Values from experiment

| composition | heat of fusion [kJ/mol], measured |
|---|---|
| OsO4 | 14.28 |
| Pu (ε) | 2.825 |
| In | 3.265 |
| Sb2O3 (β cubic) | 61.71 |
| Na2B4O7 (triclinic) | 81.17 |
| HCl (Solid II) | 1.992 |
| Tl4SiS4 | 26 |
| MgF2 (tetragonal, 1536 K) | 58.2 |
| Pt (fcc) | 21.77 |
| Zr | 19 |
| GeBr4 | 12.14 |
| Mg | 9.037 |
| MgGa2 | 23.6 |
| AsCl3 | 10.1 |
| Zn3As2 | 154.8 |
| GeS | 21.3 |
| MgCl2 | 43.05 |
| O2 (solid) | 0.4436 |
| Ne (cubic closest-packed) | 0.335 |
| AlBr3 | 11 |
| Xe (Fm-3m, fcc) | 2.294 |
| CaMgSi2O6 (diopside) | 142.6 |
| V2O5 | 64 |
| ZnF2 | 40 |
| Th (beta, bcc) | 13.93 |
| Na (β) | 2.6 |
| BiBr3 | 21.71 |
| MgCl2 | 43.1 |
| WCl6 (I) | 6.69 |
| Na2SO4(H2O)10 (melts in its own water of crystallisation) | 69 |
| LiH (natural Li, from LiH-Li2O and LiH-CaH2 systems) | 20.5 |
| B2S3 | 48.12 |